La4Si3O12 was studied experimentally, and its melting point equals 2245 K.
H2 (solid, normal isotopic composition, room-temperature ortho-para mixture) was studied experimentally, and its melting point equals 13.957 K.
As measured, CBr4 (β) is found to have a melting point of 363 K.
As measured, CsNbCl6 is found to have a melting point of 796 K.
As measured, Xe (solid) is found to have a melting point of 162.2 K.
Fe76.3Al23.7 was studied experimentally, and its melting point equals 1770 K.
As measured, S (β) is found to have a melting point of 392.2 K.
Th (Im-3m, β, bcc) was studied experimentally, and its melting point equals 2023 K.
As measured, Sr3N2 is found to have a melting point of 1303 K.
As measured, NbF5 is found to have a melting point of 348.65 K.
As measured, Zn2SiO4 (rhombohedral) is found to have a melting point of 1785 K.
VSi2 was studied experimentally, and its melting point equals 1929 K.
Na3Hg2 (incongruent) was studied experimentally, and its melting point equals 396.2 K.
As measured, K (Im-3m, bcc) is found to have a melting point of 336.8 K.
InAs was studied experimentally, and its melting point equals 1210 K.
As measured, Th2Nb2O9 (cr I) is found to have a melting point of 1614 K.